Values from experiment

| formula | melting point [K], measured |
|---|---|
| N2O4 (solid) | 261.95 |
| Au (Fm-3m, fcc) | 1340 |
| Cu (Fm-3m, fcc, 99.95% pure) | 1357 |
| TlSe (β) | 619 |
| Pt (α) | 2042 |
| CoO | 2078 |
| BiI3 (FeCl3 type) | 681 |
| ZnS (approximate) | 1973 |
| P4O10 (O' (orthorhombic)) | 853 |
| Be (bcc) | 1562 |
| ReO2F3 | 363.15 |
| Re | 3430 |
| Ni5P2 | 1453 |
| Tc | 2433 |
| SbCl5 | 276.2 |
| MnS (cubic) | 1890 |
| CuInTe2 (chalcopyrite) | 1050 |
| RbO2 | 685.15 |
| SbCl3 (I) | 346.6 |
| LiH | 956 |
| Ga2Te5 (incongruent) | 768 |
| Pb3P4O13 (incongruent) | 973 |
| F2 (β) | 53.5 |
| NbC (Fm-3m, B1) | 3870 |
| WC (approximate) | 3050 |
| F2 (solid) | 53.54 |
| CeK2(PO3)5 (incongruent) | 1014 |
| Al2O3 (α) | 2326 |
| BeCl2 | 678.15 |
| CO (I) | 68.1 |
| InP (under 27.5 atm phosphorus dissociation pressure) | 1335 |
| BBr3 | 228.15 |